[lab-measured] SiO2 (amorphous, literature values vary by orders of magnitude with concentration and ambient, for B, 1473 K): diffusion coefficient = 3.2e-16 cm²/s
[lab-measured] Ti0.91Cr0.09 (β, intrinsic diffusion, for Ti, 1258 K): diffusion coefficient = 2.8e-09 cm²/s
[lab-measured] Au0.1743Cu0.8257 (polycrystal, for Au, 1133 K): diffusion coefficient = 3.88e-10 cm²/s
[lab-measured] Lu (at 90% of melting temperature, for N): diffusion coefficient = 5.9e-06 cm²/s
[lab-measured] Fe (γ, below 0.08 at% N, for N, 1228 K): diffusion coefficient = 1.9e-07 cm²/s
[lab-measured] SiC (for Al, 2573 K): diffusion coefficient = 1e-11 cm²/s
[lab-measured] MoO3 (film, CVD at 200 C, precursor/O2 ratio 1/28, as deposited, for Li): diffusion coefficient = 5.3e-12 cm²/s
[lab-measured] Si (for Si, 1429 K): diffusion coefficient = 7e-15 cm²/s
[lab-measured] Si (amorphous, for B, 473 K): diffusion coefficient = 6e-18 cm²/s
[lab-measured] Fe (Im-3m, α, partial diffusion coefficient, for Ti, 1573 K): diffusion coefficient = 1.8e-08 cm²/s
[lab-measured] Pu (chemical diffusion, 0.56 at.% Mg, for Mg, 748 K): diffusion coefficient = 1.13e-10 cm²/s
[lab-measured] CdTe (for O, 473 K): diffusion coefficient = 4e-10 cm²/s
[lab-measured] CdS (slow component of two-section profile, S-rich, [In] 2.5e17 to 2.5e18 cm-3, for In, 1083 K): diffusion coefficient = 3.4e-11 cm²/s
[lab-measured] LaCoO3 (perovskite, oxygen vacancy diffusion coefficient, not tracer; undoped, for O, 1273 K): diffusion coefficient = 3e-06 cm²/s
[lab-measured] CaAl2Si4O12(H2O)6 (chabazite, for Ca, 298 K): diffusion coefficient = 4e-16 cm²/s
[lab-measured] Xe (solid, solid at melting point, for Xe, 161.4 K): diffusion coefficient = 6.8e-10 cm²/s
[lab-measured] Hg0.79Cd0.21Te (film, Cd fraction 0.19-0.23, midpoint given; vacancy-based component, As starting on Te sublattice; ion-implanted source, for As, 723 K): diffusion coefficient = 2e-13 cm²/s
[lab-measured] Fe (Im-3m, α, chemical diffusion, extrapolated to zero Zn, paramagnetic, for Zn, 1169 K): diffusion coefficient = 1.13e-10 cm²/s
[lab-measured] Nb (for O, 2273 K): diffusion coefficient = 5.7e-05 cm²/s
[lab-measured] Cr2O3 (for O, 1773 K): diffusion coefficient = 5e-12 cm²/s
[lab-measured] Sn (I41/amd, β, for Sn, along a, 423 K): diffusion coefficient = 8.7e-13 cm²/s
[lab-measured] SiO2 (amorphous, film, thermal oxide, approximate, depends on impurity concentration, for Sb, 1473 K): diffusion coefficient = 1.5e-14 cm²/s
[lab-measured] Si (for As, 1473 K): diffusion coefficient = 1.15e-13 cm²/s
[lab-measured] LiNbO3 (for Cu, 1273 K): diffusion coefficient = 1e-08 cm²/s